Laboratory data

As measured, Ge (cubic) is found to have a unit cell of a = 5.631 Å.

As measured, PdP2 (I-centred cell setting (I2/a)) is found to have a unit cell of a = 6.207 Å, b = 5.857 Å, c = 5.874 Å.

As measured, FeCl2 (R-3m, lawrencite, 298 K) is found to have a unit cell of a = 3.593 Å, c = 17.58 Å.

As measured, FeSe0.85 (P4/nmm, tetragonal, weak hexagonal impurity phase present) is found to have a unit cell of a = 3.777 Å, c = 5.529 Å.

As measured, (NH4)3VF6 is found to have a unit cell of a = 9.04 Å.

As measured, TaC (Fm-3m, NaCl type) is found to have a unit cell of a = 4.45 Å.

SmMnO3 (orthorhombic perovskite, quenched from 1400 C in air) was studied experimentally, and its unit cell equals a = 5.358 Å, b = 5.825 Å, c = 7.483 Å.

As measured, Zn(OH)1.4(CrO4)0.3 (P-3m1, C6 type) is found to have a unit cell of a = 3.15 Å, c = 7.1 Å.